Reported measurements

InN (P63mc, 2H wurtzite, positive muonium, long-range motion, approximate, for Mu) | lab-measured | activation energy of diffusion 420 meV
Ta (Im-3m, bcc, for D) | lab-measured | activation energy of diffusion 160 meV
Mg2NiH4 (β', for H, 518 to 535 K) | lab-measured | activation energy of diffusion 860 meV
V (Im-3m, bcc, dilute concentration, for H) | lab-measured | activation energy of diffusion 45 meV